Task: give the experimental result for H2O (ice, hexagonal, 268 K).
Answer: elastic constant C11 13.8 GPa

Task: give the experimental result for SrSO4 (celestite, 298 K).
Answer: elastic constant C11 104 GPa

Task: give the experimental result for ZnSe (cubic).
Answer: elastic constant C11 85.7 GPa

Task: give the experimental result for Ge (Fd-3m, diamond, 298 K).
Answer: elastic constant C11 128.53 GPa

Task: give the experimental result for NbN (film, cubic, epitaxial (001) film on MgO).
Answer: elastic constant C11 556 GPa

Q: What elastic constant C11 has been measured for CuI?
A: 45.1 GPa.

Q: What elastic constant C11 has been measured for Al2SiO4F2 (topaz)?
A: 281.5 GPa.

Q: What elastic constant C11 has been measured for CaMoO4 (tetragonal, 298 K)?
A: 144.7 GPa.

Q: What elastic constant C11 has been measured for MgO (adiabatic, 77.35 K)?
A: 306.17 GPa.

Task: give the experimental result for Y3Al5O12 (garnet, 298 K).
Answer: elastic constant C11 333.2 GPa

Q: What elastic constant C11 has been measured for BN (hexagonal)?
A: 750 GPa.